When K2PbIGa7S12 (orthorhombic) is measured, the band gap is 2.41 eV. Researchers measured Ir3Si5 (monoclinic, 300 K) and found that its band gap is 1.2 eV. Researchers measured AlAs (indirect) and found that its band gap is 2.2 eV. When B2O3 (α, hexagonal) is measured, the band gap is 9.0 eV. When GaP (bulk, listed as optical band gap) is measured, the band gap is 2.26 eV. When SnS2 (grown by chemical vapor transport) is measured, the band gap is 2.21 eV. When Zn0.78Cd0.22Se0.95Te0.05 (film, low temperature, epitaxial layer, photocurrent spectra) is measured, the band gap is 2.44 eV. Researchers measured MgO (Fm-3m, periclase, normal-incidence specular reflectance, 300 K) and found that its band gap is 7.8 eV.